Values from experiment

| formula | unit cell, measured |
|---|---|
| Na2Ba4Ga2Sb6 (orthorhombic) | a = 12.347 Å, b = 10.662 Å, c = 13.834 Å |
| Al2Au (Fm-3m, fluorite type) | a = 6.01 Å |
| Al2O3 (R-3c, α, 600 K) | a = 4.772 Å, c = 13.019 Å |
| Rb2GeF6 (P-3m1, trigonal) | a = 5.82 Å, c = 4.79 Å |
| Sr3PrFe3O10 (I4/mmm, Ruddlesden-Popper n = 3) | a = 3.858 Å, c = 27.961 Å |
| Tl2Ba2CaCu2O8 (I4/mmm, powder, tetragonal I4/mmm, oxygen content 8+y, sample not single-phase) | a = 3.864 Å, c = 29.471 Å |
| Nb2GaC (211 MAX phase) | a = 3.13 Å, c = 13.56 Å |
| Ce2Al0.5Si2.5O3.5N3.5 (tetragonal) | a = 7.792 Å, c = 5.069 Å |
| ZrSiO4 (I41/amd, zircon) | a = 6.61 Å, c = 5.98 Å |
| V3Si (cubic, plastically deformed under 10%, 24.6 at% Si, 80 K) | a = 4.719 Å |
| CuAlTe2 (I-42d, chalcopyrite) | a = 5.964 Å |
| Cu2B2Cl2O4(H2O)4 (P4/nmm, bandylite) | a = 6.14 Å, c = 5.55 Å |
| PbTe (cubic, 299 K) | a = 6.462 Å |
| MoO2 (distorted rutile, rutile-type tetragonal cell of distorted structure) | a = 4.86 Å, c = 2.79 Å |
| Sm2PbSe4 (β, tetragonal) | a = 8.17 Å, c = 11.17 Å |
| HfTe5 (orthorhombic, 298 K) | a = 3.974 Å, b = 14.49 Å, c = 13.73 Å |
| S (monoclinic) | a = 10.9 Å, b = 10.9 Å, c = 11 Å |
| Pb0.5Fe3(SO4)2(OH)6 (plumbojarosite, trigonal) | a = 7.315 Å |
| NaAl3(PO4)2(OH)4(H2O)2 (wardite, tetragonal) | c = 18.88 Å |
| TmAlMnO4 (R-3m, (1,1)-type) | a = 3.459 Å, c = 24.91 Å |
| Bi4LaNb3O15 (Aurivillius m=1.5, orthorhombic) | a = 5.469 Å, b = 5.471 Å |
| Ti3Li2ZnO8 (ordered spinel) | a = 8.372 Å |
| Ti (Im-3m, β, bcc (W type), 1173 K) | a = 3.311 Å |
| NdInAu (P-62m, powder, Fe2P type, sample contained a second phase) | a = 7.719 Å, c = 4.124 Å |